LaRhSi₃ has a bandgap of 0 eV. It is a metal. Sc₃Rh is a metal ($E_g$ = 0 eV). The valence and conduction bands of Rh₂O₃ (I) are separated by around 1.4 eV. CeRh₃B₂ is metallic, so its bandgap is 0 eV. Another example is rhodium diarsenide, with a bandgap of around 1.15 eV. RhBe₂ is metallic, so its bandgap is 0 eV. Ca₃Ge₁₃Rh₄ is a metal, with no bandgap. Hf₅Re₂₄ is a metal ($E_g$ = 0 eV). VRe₃ is a metal, with no bandgap. For Zr₅Re₂₄, the bandgap is zero.